Researchers measured CuF2 and found that its heat capacity is 16.77 cal/(mol K).

When Al2(SO4)3(H2O)18 (constant value given for the range, 288 to 325 K) is measured, the heat capacity is 235 cal/(mol K).

Researchers measured SiO2 (quartz, rounded value at ordinary temperatures, 298 K) and found that its heat capacity is 10 cal/(mol K).

Researchers measured I2 (298.15 K) and found that its heat capacity is 13.14 cal/(mol K).

When Mg2Al4Si5O18 (cordierite, 298 K) is measured, the heat capacity is 102.2 cal/(mol K).

Researchers measured Fe2SiO4 (fayalite, 298 K) and found that its heat capacity is 31.76 cal/(mol K).

Researchers measured C (diamond, 298 K) and found that its heat capacity is 1.53 cal/(mol K).

When H2S2O7 (281 K) is measured, the heat capacity is 27 cal/(mol K).

Researchers measured HfN (293 K) and found that its heat capacity is 10.49 cal/(mol K).

Researchers measured Be (mean over the temperature range, 293 to 373 K) and found that its heat capacity is 4.24 cal/(mol K).

When NaF (Fm-3m, rock salt, 298 K) is measured, the heat capacity is 11.162 cal/(mol K).

When TiO2 (P42/mnm, rutile, 298 K) is measured, the heat capacity is 13.5 cal/(mol K).